Measured properties

Experiment gives Y6IrI10 a unit cell of a = 7.62 Å, b = 9.54 Å, c = 9.58 Å. Experiments find that HgBr (I4/mmm, HgCl type) has a unit cell of a = 4.66 Å, c = 11.12 Å. Experiments find that ScB28 (R-3m, β-boron type solid solution) has a unit cell of a = 10.97 Å, c = 24.09 Å. Experiments find that NiFe1.5Cr0.5O4 (Fd-3m, spinel) has a unit cell of a = 8.32 Å. Experiment gives BaFe12O19 (P63/mmc, magnetoplumbite, along a, 298 K) a unit cell of a = 5.89 Å. Experiment gives TlBa2Ca2Cu3O9 (Tl-1223, self-flux grown, nominal oxygen content) a unit cell of a = 3.85 Å. Experiment gives Ca9Si6O18H2(OH)8(H2O)6 (jennite, triclinic pseudocell) a unit cell of a = 9.96 Å, c = 21.36 Å. Experiments find that Ni2P (as-cast multiphase sample, about 0.2 at.% Sn) has a unit cell of a = 5.86 Å.